Reported measurements

formula & method & band gap [eV] \\
\hline
Cu2.90In0.10WO6 (polycrystal, approximate, In-doped n-type) & experiment & 2.0 \\
ZnSe (300 K) & experiment & 2.7 \\
ZnSnSb2 (chalcopyrite) & experiment & 0.4 \\
GaN (P63mc, film, wurtzite, lowest gap (Γ7c–Γ9v), from A exciton energy plus binding energy, photoluminescence, 2 K) & experiment & 3.5 \\